LiAlSi2O6 (β-spodumene, 298 K) | lab-measured | standard entropy 154 J/(mol K)
AgCN (trigonal, 298 K) | lab-measured | standard entropy 107 J/(mol K)
Ca2Bi2O5 (298.15 K) | lab-measured | standard entropy 231.3 J/(mol K)
Pd (298 K) | lab-measured | standard entropy 37.89 J/(mol K)
MgO (periclase, 298.15 K) | lab-measured | standard entropy 26.4 J/(mol K)
Sr (Fm-3m, fcc, 298 K) | lab-measured | standard entropy 54.4 J/(mol K)
TlCl (298 K) | lab-measured | standard entropy 113 J/(mol K)
ZrN (cubic) | lab-measured | standard entropy 39 J/(mol K)
Na2HPO4(H2O)12 (includes residual entropy at 0 K, 298.15 K) | lab-measured | standard entropy 636.25 J/(mol K)
FeS (hexagonal, 298 K) | lab-measured | standard entropy 60.3 J/(mol K)
HgSe (cubic) | lab-measured | standard entropy 99 J/(mol K)
MgCl2(H2O)2 (298 K) | lab-measured | standard entropy 179.8 J/(mol K)